Reported measurements

Experiment gives SrB4O7 (converse effect, printed in pm/V, 295 K) a piezoelectric coefficient d33 of -0.39 pC/N.

Experiments find that PbNb2O6 (ceramic, polarized ceramic, 298 K) has a piezoelectric coefficient d33 of 80.1 pC/N.

Experiment gives Ba0.92Ca0.08TiO3 (ceramic, poled, 298 K) a piezoelectric coefficient d33 of 140 pC/N.

Experiments find that K0.8Na0.2NbO3 (poled along [001]C, along [001], 298 K) has a piezoelectric coefficient d33 of 104.2 pC/N.

Experiment gives Bi0.78Pb0.22Fe0.7Zn0.04Ti0.26O3 (ceramic, perovskite, poled, air-quenched from 600-650 C, 298 K) a piezoelectric coefficient d33 of 29 pC/N.

Experiments find that K0.48Na0.52NbO3 (film) has a piezoelectric coefficient d33 of 45 pC/N.

Experiment gives AlN (film, direct effect, sputtered film) a piezoelectric coefficient d33 of 6 pC/N.

Experiment gives Na0.5Bi4.5Ti4O15 (ceramic, bismuth layer structure, m = 4, unoriented, ordinarily fired, 0.1 wt% MnCO3 added) a piezoelectric coefficient d33 of 15.6 pC/N.

Experiment gives Bi4Ti3O12 (ceramic, Aurivillius) a piezoelectric coefficient d33 of 20 pC/N.

Experiments find that PbZr0.75Ti0.25O3 (ceramic, poled, doped with 1 mol% Nb2O5) has a piezoelectric coefficient d33 of 125 pC/N.

Experiments find that BaTiO3 (ceramic, average grain size 19 um, conventionally sintered) has a piezoelectric coefficient d33 of 185 pC/N.

Experiment gives (Ba0.99Ca0.01)(Zr0.02Ti0.98)O3 (ceramic, Ga2O3-doped) a piezoelectric coefficient d33 of 440 pC/N.